Experimental results

As measured, Si (enthalpy from electron thermal emission, for Au) is found to have a defect level below the conduction band of 0.553 eV.

As measured, GaAs (simple donor, for Se) is found to have a defect level below the conduction band of 0.006 eV.

Si (electron trap in n-type Si, for vacancy-oxygen complex) was studied experimentally, and its defect level below the conduction band equals 0.15 eV.

Si (single acceptor, n-type, DLTS activation energy, for carbon-hydrogen complex (CH, probably anti-bonding H on C)) was studied experimentally, and its defect level below the conduction band equals 0.5 eV.

As measured, GaP (Zn-O complex, for Zn-O, 300 K) is found to have a defect level below the conduction band of 0.282 eV.

Si (0/+ transition, emission activation energy, for Cr) was studied experimentally, and its defect level below the conduction band equals 0.22 eV.

Si (for Pt) was studied experimentally, and its defect level below the conduction band equals 0.24 eV.

SiC (film, 4H, n-type epitaxial, thermal emission activation energy, for V) was studied experimentally, and its defect level below the conduction band equals 0.97 eV.

As measured, Si (donor, interstitial, ion-implanted, annealed 670 C, for K) is found to have a defect level below the conduction band of 0.1 eV.

As measured, ZnO (donor, neutral Zn interstitial, first ionisation, approximate, for Zn interstitial) is found to have a defect level below the conduction band of 0.05 eV.

As measured, Si (donor, activation energy, tentative assignment, for B-H2 complex) is found to have a defect level below the conduction band of 0.175 eV.

As measured, SiC (P63mc, 4H, donor, thermal ionisation energy, one of several inequivalent sites, for N) is found to have a defect level below the conduction band of 0.09 eV.